Measured properties

Cd (from specific heat at moderately high temperatures, calorimetric) | measured | Debye temperature 164 K
AgCl | measured | Debye temperature 146 K
Pb | measured | Debye temperature 100 K
Si (Fd-3m, diamond cubic, from elastic data, elastic) | measured | Debye temperature 674 K
WB (calorimetric) | measured | Debye temperature 391 K
Mg (from measurements near half the Debye temperature) | measured | Debye temperature 330 K
CuInTe2 (T to 0 K limit) | measured | Debye temperature 195 K
Dy (α', value at 0 K, elastic) | measured | Debye temperature 183 K
La0.75Fe3CoSb12 (Im-3, skutterudite, over 95% dense, elastic, 298 K) | measured | Debye temperature 308 K
Si | measured | Debye temperature 647 K
Li (resistivity) | measured | Debye temperature 330 K
FeSi (calculated from measured elastic constants, elastic) | measured | Debye temperature 680 K
Cr (zero-temperature value, extrapolated from 4 K, elastic) | measured | Debye temperature 590 K
Sb (low-temperature limit, calorimetric) | measured | Debye temperature 211 K
Th (Grüneisen-Bloch, from a third of the characteristic temperature up to it, resistivity) | measured | Debye temperature 141 K
In (fct, 0 K) | measured | Debye temperature 109 K